Experimental results

formula & method & bulk modulus [GPa] \\
\hline
FeAl (Pm-3m, B2) & experiment & 152 \\
MnF2 (P42/mnm, rutile) & experiment & 89 \\
Fe3O4 (magnetite, mean of several literature measurements) & experiment & 184 \\
Cu (298 K) & experiment & 136 \\
W (isothermal, pressure derivative fixed from ultrasonics) & experiment & 307 \\
Mg2SiO4 (wadsleyite) & experiment & 174 \\
Si (P63/mmc, hcp, high-pressure phase, extrapolated to zero pressure) & experiment & 72 \\
Rb (isothermal) & experiment & 2.3 \\
FeS2 (Pa-3, pyrite) & experiment & 158 \\
Hf0.9Y0.2O2.1 (Fm-3m, fluorite, isothermal, from single-crystal constants, 298 K) & experiment & 224 \\
ZnS (4-coordinated) & experiment & 75 \\
LaCl3 & experiment & 30 \\
Al (isothermal, commercial-purity Al 1060, 273 K) & experiment & 74 \\
ZnS (F-43m, zincblende, low-temperature limit) & experiment & 77 \\
Sb (trigonal, Reuss value from single-crystal elastic constants, 298 K) & experiment & 39 \\
Ti2SnC (MAX 211) & experiment & 152 \\
ZnSe & experiment & 62 \\
Sm (R-3m, rhombohedral) & experiment & 33 \\
InAs & experiment & 58 \\
Ga (pseudotetragonal, 273 K) & experiment & 57 \\
Al2O3 (ruby, ruby, Cr-doped; isothermal, from compression data) & experiment & 238 \\
NiO (Fm-3m, halite) & experiment & 199 \\
Rb (isothermal) & experiment & 3.2 \\
CaF2 & experiment & 91 \\